Reported measurements

composition, source, cohesive energy [kJ/mol]
"Ga (atomisation enthalpy at 298 K from standard-state element, 298 K)", experimental, 272
"Ag (fcc, enthalpy of formation of monatomic gas)", experimental, 284
"Ca (sublimation enthalpy at 298 K, 298 K)", experimental, 178
B (0 K), experimental, 560
"Zn (sublimation enthalpy to atoms at 298 K, 298 K)", experimental, 131
"Rh (Fm-3m, ccp, standard enthalpy of atomisation at 298 K, 298 K)", experimental, 557
"Ca (α, enthalpy of atomisation at 298.15 K, 298.15 K)", experimental, 178
Co (heat of atomization), experimental, 439
"Os (atomization enthalpy at 0 K, 0 K)", experimental, 788
"B (standard enthalpy of atomisation at 298 K, 298 K)", experimental, 582
"Mo (atomisation enthalpy at 298 K from standard-state element, 298 K)", experimental, 659
Ir (enthalpy of atomization), experimental, 665
"Na (standard sublimation enthalpy at 298 K, 298 K)", experimental, 110
"Ir (sublimation enthalpy to monatomic gas at 298 K, 298 K)", experimental, 665
"Cr (enthalpy of atomisation at 298 K, not 0 K, 298 K)", experimental, 398
"Kr (Fm-3m, fcc, extrapolated to 0 K and zero pressure)", experimental, 11
"LiAlH4 (standard enthalpy of atomisation at 298 K, 298 K)", experimental, 1470
"K (standard enthalpy of atomisation at 298 K, 298 K)", experimental, 90
In (standard enthalpy of atomisation), experimental, 243
"Na (enthalpy of atomization from standard state, 298 K)", experimental, 109
"NH4Cl (solid, enthalpy of atomisation at 298 K, 298 K)", experimental, 1780
Re (atomisation enthalpy), experimental, 770
U (enthalpy of sublimation), experimental, 525
Si, experimental, 450